Experimental results

Researchers measured ThCu3Mn4O12 (Im-3, CaCu3Mn4O12 type) and found that its unit cell is a = 7.36 Å. Researchers measured TbNiAl2 (MgCuAl2 type) and found that its unit cell is a = 4.08 Å, b = 10.11 Å. Researchers measured Nb5Te4 (I4/m, Ti5Te4 type) and found that its unit cell is a = 10.23 Å, c = 3.72 Å. When CaMg2 (hP12) is measured, the unit cell is a = 6.23 Å. When Ni3Sb4O6F6 (I-43m, cubic) is measured, the unit cell is a = 8.08 Å. Researchers measured La2(Si6O13)(TeO3)2 (monoclinic) and found that its unit cell is a = 14.77 Å, b = 7.32 Å, c = 8.1 Å. Researchers measured Zn (hexagonal, 298 K) and found that its unit cell is a = 2.67 Å, c = 4.95 Å. When Hf5Sb3Ni (P63/mcm, Hf5Sn3Cu type) is measured, the unit cell is a = 8.47 Å, c = 5.71 Å. When C23.3ErCl3.1 (stage 3 graphite intercalation compound, c-axis identity period (layer repeat)) is measured, the unit cell is c = 16.35 Å. Researchers measured TiN (cubic, 298 K) and found that its unit cell is a = 4.25 Å. When Cd (hexagonal) is measured, the unit cell is a = 2.98 Å, c = 5.62 Å. When HI (cubic, 130 K) is measured, the unit cell is a = 6.29 Å. When PtCl4(SCl2)2 is measured, the unit cell is a = 6.27 Å, b = 7.18 Å, c = 12.37 Å. Researchers measured PbCl(OH) (laurionite) and found that its unit cell is a = 7.1 Å, b = 9.7 Å, c = 4.05 Å. When BeAl2O4 (alexandrite, Cr-doped) is measured, the unit cell is a = 9.4 Å, b = 5.48 Å, c = 4.42 Å. When Cu4SnS4 is measured, the unit cell is a = 13.56 Å, b = 7.68 Å, c = 6.41 Å.